Laboratory data

compound	zone-centre LO phonon (measured) [THz]
Ge (Fd-3m, diamond)	9.12
GaP (cubic)	12.02
C (Fd-3m, diamond, degenerate TO/LO mode, 300 K)	39.9
GaSb (at helium temperature, 4 K)	7.204
MgO	21.52
MnO (Fm-3m, NaCl structure)	14.51
GaAs (F-43m, zincblende)	8.84
Ga2S3 (γ, 298 K)	10.8